Laboratory data

Researchers measured Cu (electrical conductivity) and found that its resistivity is 1.7 μΩ cm.

Researchers measured TiB2 (39 and 59 deg to growth axis, 298 K) and found that its resistivity is 6.6 μΩ cm.

When MgB2 (P6/mmm, approximate, 270 K) is measured, the resistivity is 16 μΩ cm.

Researchers measured Cd (273 K) and found that its resistivity is 6.67 μΩ cm.

When C (polycrystal, graphite, pyrolytic graphite, as deposited below 2500 C, in the basal plane) is measured, the resistivity is 479 μΩ cm.

Researchers measured Sn (453 K) and found that its resistivity is 19.7 μΩ cm.

Researchers measured Cu0.870Pd0.130 (300 K) and found that its resistivity is 12.16 μΩ cm.

When Cu2SnTe3 (conductivity, metallic, 298 K) is measured, the resistivity is 76.923 μΩ cm.

When Tc (298 K) is measured, the resistivity is 20 μΩ cm.

Researchers measured Rb (printed as conductivity, 273 K) and found that its resistivity is 11 μΩ cm.

When Fe (listed as electrical conductivity, near room temperature, 298 K) is measured, the resistivity is 10 μΩ cm.

When Fe0.3105Ni0.6895 (300 K) is measured, the resistivity is 17.7 μΩ cm.

Researchers measured Ag (298 K) and found that its resistivity is 1.637 μΩ cm.

When Cu (fcc, conductivity) is measured, the resistivity is 1.79 μΩ cm.

When Cu (polycrystal, electrodeposited, pyrophosphate bath, after annealing) is measured, the resistivity is 1.7 μΩ cm.

When Nb0.9V0.1 (arc-melted, annealed, 300 K) is measured, the resistivity is 25 μΩ cm.